Measured properties

SiHBr3 by measurement -> melting point -73.5 °C